Reported measurements

| compound | superconducting temperature [K], measured |
|---|---|
| HoBa2Cu3O7 (orthorhombic 1-2-3, zero resistance) | 92.2 |
| SrTiO3 (reduced, n-type, oxygen-deficient) | 0.28 |
| Ga (amorphous, vapour quenched) | 8.4 |
| YBa2Cu3O7 (film, orthorhombic, zero resistance, c-axis oriented film on bare Si(100), thermal coevaporation at 650 C, depressed relative to bulk) | 85 |
| Nb3Al (Pm-3n, beta-tungsten) | 17.1 |
| Nb3Tl (Pm-3n, A15, highest reported, composition may deviate from 3:1) | 9 |
| La1.9Sr0.1CuO4 (film, 10-15 nm epitaxial film on SrTiO3, in-plane tensile strain) | 10 |
| La0.8Th0.2C1.6 (sesquicarbide, highest reported value, high-pressure synthesis) | 14.3 |